Experimental results

Q: What unit cell has been measured for PbWO4 (raspite)?
A: a = 5.58 Å, b = 5 Å, c = 13.64 Å.

Task: give the experimental result for FeB (B27).
Answer: unit cell a = 4.06 Å